Experimental results

formula & method & hyperfine field [kOe] \\
\hline
CoCl2 (dilute Fe2+ impurity from 57Co decay, for Fe, 10 K) & experiment & 49 \\
Fe3.6Ni0.4N (corner site, for Fe, 300 K) & experiment & 363 \\
Y2Fe14B (4g site, for Y, 4.2 K) & experiment & 230 \\
Fe79P7B14 (amorphous, average over field distribution, for Fe, 300 K) & experiment & 258 \\
Mn2Sn (for Sn, 0 K) & experiment & 128 \\
V2O3 (for V, 0 K) & experiment & 185.9 \\
MnP (higher-frequency line of two, for P, 80 K) & experiment & 42.9 \\
NiO (at 61Ni, for Ni, 4.2 K) & experiment & 98 \\
GdFe2 (Fd-3m, polycrystal, MgCu2 type, single Fe site, easy direction [100], for Fe, 80 K) & experiment & 225.6 \\
Fe2O3 (maghemite, component with isomer shift 0.25 mm/s, for Fe, 300 K) & experiment & 502 \\
Fe5C2 (first of three Fe sites, for Fe, 298 K) & experiment & 222 \\
EuSi2 (for Eu, 4.2 K) & experiment & 320 \\
Fe5C2 (χ (Hägg carbide), intermediate-field Fe site, for Fe, 298 K) & experiment & 184 \\
NaFeF4 (for Fe, 70 K) & experiment & 451 \\
FeS (troilite, for Fe, 77 K) & experiment & 320 \\
FeCl2(H2O)2 (monoclinic, magnetically ordered state, for Fe) & experiment & 250 \\
Fe80Co20 (bcc, crystalline phase in crystallized Metglas 2605 CO, about 20% Co, for Co, 4.2 K) & experiment & 292 \\
NiFe2Se4 (higher-field site of two Fe sites, magnetically ordered, for Fe) & experiment & 70 \\
LuFeO3 (orthoferrite, extrapolated to 0 K, for Fe) & experiment & 545.5 \\
MnP (lower-frequency line of two, for P, 80 K) & experiment & 40.4 \\
FeOOH (δ, second of two fields, for Fe, 80 K) & experiment & 525 \\
Y3Fe5O12 (garnet, tetrahedral site, for Fe, 77 K) & experiment & 468 \\
Fe0.921C0.079 (martensite, Fe nearest neighbour to octahedral C, for Fe, 77 K) & experiment & 275 \\
Mn4N (ε, Mn_II site, characteristic peak of broad spectrum, parallel to magnetisation, for Mn, 70 K) & experiment & 24.3 \\
Fe3B (peak of field distribution, phase in boron-implanted steel surface, for Fe) & experiment & 262 \\
Co (approximate average value, for Co, 298 K) & experiment & 217 \\
LiFeCo3TeO8 (orthorhombic spinel-derived, tetrahedral A site, for Fe, 77 K) & experiment & 375 \\
Fe3B7O13Br (trigonal boracite, site B, for Fe, 14.9 K) & experiment & 95.6 \\
CoO (Fe2+ impurity in CoO host, for Fe, 169 K) & experiment & 200 \\
EuFeO3 (for Fe, 298 K) & experiment & 503.3 \\
Fe (at impurity nucleus in host metal, for Ni, 77 K) & experiment & 235 \\
Fe (Fe-57 nucleus; field negative, for Fe) & experiment & 330 \\